{"formula": "Ni2Mn1.4In0.4Si0.2 (polycrystal, austenite, austenite phase, transforms to martensite on cooling)", "source": "experimental", "Curie temperature [K]": 272}
{"formula": "Co72B24C4 (amorphous)", "source": "experimental", "Curie temperature [K]": 680}